compound, source, static permittivity
"Sb2Se3 (approximate, at 10 GHz)", measured, 110
"Sm0.6Y0.4TiNbO6 (ceramic, at microwave frequency)", measured, 21
"Bi0.34Pb0.66Sc0.34Ti0.66O3 (film, perovskite, (100)-oriented sol-gel film, loss 5%)", measured, 1200
"Ba2SmTaO6 (ceramic, microwave frequency)", measured, 37.6